[measured] W5Si3 (298 K): formation enthalpy = -188 kJ/mol
[measured] ZrC (298 K): formation enthalpy = -196.1 kJ/mol